formula	cohesive energy (experimental) [kcal/mol]
Os (P63/mmc, A3, heat of sublimation at 298 K, 298 K)	188.4
BaBr2	275.8
Ru (enthalpy of sublimation)	142
Cs (sublimation enthalpy at 298 K, 298 K)	19